For dizirconium silicide, the band gap is zero. Zr0.75Nb0.25B2 is metallic, so its band gap is 0 eV.